formula, source, Debye temperature [K]
"Mg70Zn30 (amorphous, metallic glass, high-temperature limit, from second moment of generalized frequency distribution, 6 K)", experimental, 329
"GaAs (F-43m, zincblende)", experimental, 340
"Si (Fd-3m, diamond, calorimetric, 0 K)", experimental, 645
"Al (limit T to 0 K, calorimetric, 0 K)", experimental, 426
Bi2Sr2Ca2Cu3O10, experimental, 275
"Ni (Fm-3m, fcc, calorimetric, 0 K)", experimental, 476
"FeS2 (determined at T near half the Debye temperature, calorimetric)", experimental, 630
"Bi2Te3 (R-3m, 0 K)", experimental, 165